According to lab measurements, AgCl (cubic) has a thermal conductivity of 1.1 W/(m K).
According to lab measurements, Ti (commercially pure grades 1-4) has a thermal conductivity of 20 W/(m K).
In the laboratory, Al6Si2O13 (ceramic, mullite, 298 K) shows a thermal conductivity of 5 W/(m K).
In the laboratory, Co (1200 K) shows a thermal conductivity of 49 W/(m K).
According to lab measurements, Bi0.6Sb1.4Te3 (lattice part, approximate, minimum of alloy series) has a thermal conductivity of 0.9 W/(m K).
In the laboratory, ZrO2 (373 K) shows a thermal conductivity of 1.7 W/(m K).
According to lab measurements, Cu (RRR=300, 200 K) has a thermal conductivity of 415 W/(m K).
In the laboratory, LiYF4 (Nd-doped laser crystal) shows a thermal conductivity of 6 W/(m K).
According to lab measurements, Al2O3 (ruby, ruby (Cr-doped), 300 K) has a thermal conductivity of 28 W/(m K).
In the laboratory, Al2O3 (α, dense, 298 K) shows a thermal conductivity of 36 W/(m K).
In the laboratory, BeO (ceramic, substrate, density 2.85 g/cm3, 293 K) shows a thermal conductivity of 260 W/(m K).
In the laboratory, SiC (ceramic, hot isostatically pressed, dense, 298 K) shows a thermal conductivity of 210 W/(m K).